K0.5Bi0.5TiO3 possesses a band gap of about 3.01 eV.

Barium bismuth titanate (BaBi4Ti4O15) is characterized by a band gap of 3.3 eV.